{"formula": "NaFe3(PO4)2(OH)4(H2O)2 (P41, avelinoite)", "source": "lab-measured", "density [g/cm³]": 3.1}
{"formula": "ScPO4 (I41/amd, ZrSiO4 type)", "source": "lab-measured", "density [g/cm³]": 3.7}
{"formula": "H2O (R-3c, ice IV, high-pressure phase recovered to zero pressure, 110 K)", "source": "lab-measured", "density [g/cm³]": 1.3}
{"formula": "Ca3Fe2Si3O12 (Ia-3d, andradite garnet, natural demantoid)", "source": "lab-measured", "density [g/cm³]": 3.8}
{"formula": "GeO2 (tetragonal, 298 K)", "source": "lab-measured", "density [g/cm³]": 6.2}
{"formula": "Ba3Cu2Fe24O41 (Z-type hexagonal ferrite)", "source": "lab-measured", "density [g/cm³]": 5.4}
{"formula": "MnO2 (P42/mnm, pyrolusite)", "source": "lab-measured", "density [g/cm³]": 5.2}
{"formula": "Mg(BF4)2(H2O)6 (hexagonal)", "source": "lab-measured", "density [g/cm³]": 1.8}
{"formula": "C60 (fcc)", "source": "lab-measured", "density [g/cm³]": 1.7}
{"formula": "K10Nb22Ge4O68 (P-62m, powder, hexagonal)", "source": "lab-measured", "density [g/cm³]": 4.4}
{"formula": "NH4IO4 (291 K)", "source": "lab-measured", "density [g/cm³]": 3.1}
{"formula": "CaSi2 (hexagonal, 298 K)", "source": "lab-measured", "density [g/cm³]": 2.5}
{"formula": "CaCO3 (R-3c, calcite, from specific gravity)", "source": "lab-measured", "density [g/cm³]": 2.7}
{"formula": "C (P63/mmc, graphite, specific gravity relative to water)", "source": "lab-measured", "density [g/cm³]": 2.2}
{"formula": "Ba2Co2Fe12O22 (Y-type, X-ray density)", "source": "lab-measured", "density [g/cm³]": 5.4}
{"formula": "CeB6 (cubic)", "source": "lab-measured", "density [g/cm³]": 4.8}
{"formula": "S (P2, polymeric, monoclinic, crystal density from unit cell)", "source": "lab-measured", "density [g/cm³]": 2.1}
{"formula": "AlH3", "source": "lab-measured", "density [g/cm³]": 1.4}
{"formula": "CaCd2P2 (P-3m1, CaAl2Si2 type, X-ray density)", "source": "lab-measured", "density [g/cm³]": 4.9}
{"formula": "Hg (solid, 85 K)", "source": "lab-measured", "density [g/cm³]": 14}
{"formula": "P (amorphous, red-I)", "source": "lab-measured", "density [g/cm³]": 2.2}
{"formula": "Nb3B2 (P4/mbm, D5a, tetragonal)", "source": "lab-measured", "density [g/cm³]": 8}
{"formula": "Mg2CaCl6(H2O)12 (tachydrite)", "source": "lab-measured", "density [g/cm³]": 1.7}
{"formula": "AgCl", "source": "lab-measured", "density [g/cm³]": 5.6}